formula & method & Knoop hardness [kgf/mm²] \\
\hline
CrN (film, 20 um arc coating on hardmetal, 50 gf load, 298 K) & experiment & 2900 \\
Fe3O4 (magnetite) & experiment & 575 \\
CsBr (200 g load) & experiment & 20 \\
TlBr0.4I0.6 (CsCl type) & experiment & 40 \\
CaCO3 (R-3c, calcite, 100 g load) & experiment & 135 \\
UN (Fm-3m, NaCl type) & experiment & 580 \\
SiO2 (amorphous, fused silica) & experiment & 470 \\
MoS2 (hexagonal, on basal plane, natural molybdenite) & experiment & 60 \\
Al2O3 (sapphire) & experiment & 1500 \\
ZrB2 (160 g load) & experiment & 2100 \\
V (Im-3m, (110) face, bcc, along [1-10]) & experiment & 78 \\
Al2O3 (sapphire, random orientation, indentation measured after aluminizing, reads lower than conventional method) & experiment & 1790 \\
ZnO (P63mc, wurtzite, 300 K) & experiment & 500 \\
Si3N4 (ceramic, 1000 g load, hot pressed) & experiment & 1500 \\
MgAl2O4 (Fd-3m, ceramic, spinel, 1000 g load, optical grade) & experiment & 1300 \\
CaB6 (120 g load) & experiment & 3150 \\